Laboratory data

TlBa2Ca2Cu3O9 (P4/mmm, polycrystal, Tl-1223, tetragonal, diamagnetic onset, sol-gel precursor made at 915 C, oxygen content not determined) | experimental | superconducting temperature 120 K
Nb3Pt (Pm-3n, polycrystal, A15, midpoint, disordered by fast neutron irradiation to 6e18 per cm2) | experimental | superconducting temperature 6.15 K
Nb3Sn (Pm-3n, A15) | experimental | superconducting temperature 18.7 K
MoC (Fm-3m, B1 (NaCl), quenched from melt, maximum reported, may be off-stoichiometric) | experimental | superconducting temperature 14.3 K
YbBa2Cu3O7 (zero resistance) | experimental | superconducting temperature 85.6 K
Ir0.93Te2 (Pa-3, pyrite, approximate, Ir-deficient, high-pressure synthesised) | experimental | superconducting temperature 4.7 K
YBa2Cu3O7 (onset, magnetic susceptibility) | experimental | superconducting temperature 91 K
Ba2Mo15Se19 (rhombohedral In2Mo15Se19 type) | experimental | superconducting temperature 2.75 K